Values from experiment

- Po (cubic): unit cell (measured) a = 3.359 Å
- HgGa2Te4 (tetragonal defect chalcopyrite type): unit cell (measured) c = 12.01 Å